compound, source, magnetic order
USb2, measured, antiferromagnetic
NiCl2 (ferromagnetic layers coupled antiferromagnetically), measured, antiferromagnetic
Yb3Pt4 (zero field), measured, antiferromagnetic
Fe0.65Ni0.35 (weakly ferromagnetic Invar), measured, ferromagnetic